What is the bandgap of In2Mo6Te6? It has none, as it is a metal. Cadmium tellurite's bandgap is 3.9 eV. TeY has a bandgap of 0 eV. It is a metal. The bandgap of disilver telluride (Ag2Te) is approximately 0.06 eV.